Cu₂MnSnS₄
Gap: 1.59 eV

ZnMn₂O₄
Gap: 1.7 eV